Values from experiment

Measurements on ZnSe (4 K) yield a density of 5.28 g/cm³.
By experiment, one obtains for NaAlSi3O8 (albite, specific gravity, average) a density of 2.6 g/cm³.
By experiment, one obtains for Al(OH)3 (bayerite, 298 K) a density of 2.53 g/cm³.
Measurements on ZrB2 (P6/mmm, AlB2 type) yield a density of 6.119 g/cm³.
By experiment, one obtains for Mo (given as specific gravity, 298 K) a density of 10.3 g/cm³.
Measurements on Fe2P (hexagonal) yield a density of 6.9 g/cm³.
Measurements on Pb5(AsO4)3Cl (mimetite) yield a density of 7.28 g/cm³.
Measurements on MgO (Fm-3m, NaCl type, theoretical density) yield a density of 3.588 g/cm³.
Measurements on CuCl2 (298 K) yield a density of 3.4 g/cm³.
By experiment, one obtains for Cu2SO3(H2O) (288 K) a density of 3.83 g/cm³.
By experiment, one obtains for Al3Si3N5O3 (β, calculated from lattice parameters) a density of 3.08 g/cm³.
Measurements on Ag2S yield a density of 7 g/cm³.